{"formula": "Ba2Mn8O16 (hollandite)", "source": "experimental", "density [g/cm³]": 4.9}
{"formula": "LaMg2H7", "source": "experimental", "density [g/cm³]": 3.3}
{"formula": "SrLi0.5Os0.5O3 (perovskite, X-ray density)", "source": "experimental", "density [g/cm³]": 6.4}
{"formula": "Zn2TeO3Br2 (orthorhombic, calculated from X-ray cell)", "source": "experimental", "density [g/cm³]": 4.7}